Reported measurements

Experiments find that GaAs (at 3 GHz) has a static permittivity of 13. Experiment gives NH4H2AsO4 (unclamped (constant stress), in the basal plane) a static permittivity of 75. Experiment gives K0.9Ba0.1Ga1.1Ge2.9O8 (C2/m, ceramic, microwave, at ~13 GHz) a static permittivity of 6.6. Experiments find that BaTiO3 (ceramic, perovskite) has a static permittivity of 1700. Experiments find that Li2MoO4 (ceramic, microwave frequency, sintered at 540 °C) has a static permittivity of 5.5. Experiment gives LiGaO2 (effective value for high-frequency thickness-mode transducer, along a) a static permittivity of 7. Experiment gives LiGaO2 (effective value for high-frequency thickness-mode transducer, along c) a static permittivity of 8.5. Experiments find that NiNb2O6 (Pbcn, ceramic, columbite, microwave frequency) has a static permittivity of 22.6. Experiment gives PbZn0.3033Nb0.6067Ti0.09O3 (rhombohedral perovskite, constant strain (clamped), poled along [001], along [001], 298 K) a static permittivity of 295. Experiment gives GaN (P63mc, wurtzite, in the basal plane) a static permittivity of 9.6. Experiments find that KH2PO4 (at 10 kHz, along c, 298 K) has a static permittivity of 20.8. Experiments find that DyTi0.5W0.5O4 (I41/a, ceramic, scheelite, at microwave frequency) has a static permittivity of 19.8. Experiments find that Pb0.7Ca0.3TiO3 (film, sputtered film) has a static permittivity of 390. Experiments find that Pb0.7Ca0.3TiO3 (film, epitaxial sputtered film on Pt/MgO, along [001]) has a static permittivity of 290. Experiment gives Al2O3 (ceramic, microwave substrate) a static permittivity of 9.7. Experiment gives BaTiO3 (amorphous, film) a static permittivity of 14. Experiments find that MgAl2O4 (ceramic, dense-sintered) has a static permittivity of 9. Experiments find that K0.465Na0.465Li0.07NbO3 (ceramic) has a static permittivity of 560. Experiment gives Si3N4 (amorphous, film, at 1 MHz, PECVD film, hydrogen-containing) a static permittivity of 7. Experiment gives Pb0.45Ca0.55(Fe0.5Nb0.5)0.9Sn0.1O3 (ceramic, microwave frequency) a static permittivity of 85. Experiment gives SrTiO3 (bulk value at 1 kHz, 298 K) a static permittivity of 300. Experiment gives ZnO (along c) a static permittivity of 8.75. Experiments find that K0.5Na0.5NbO3 (ceramic, 1 mol% ZnO added, at 1 kHz, 97% dense) has a static permittivity of 652. Experiment gives Nd2BaCuO5 (ceramic, microwave frequency) a static permittivity of 22.1.